Experiments find that C (Fd-3m, diamond, hydrogen-terminated surface, with Al) has a Schottky barrier for holes of 0.85 eV.